Measured properties

composition, source, Curie temperature [°C]
"Tm3Fe5O12 (Ia-3d, garnet)", experimental, 290
"Fe73.5Al26.5 (Fm-3m, D0_3, approximate, extrapolated from the D0_3 range on heating)", experimental, 530